compound, source, reflectance [%]
"FeTe2 (Pnnm, at 640 nm, frohbergite, R2, higher of bireflectance pair)", experimental, 55
"Si (at 589 nm, 99.75% pure; computed from measured optical constants)", experimental, 38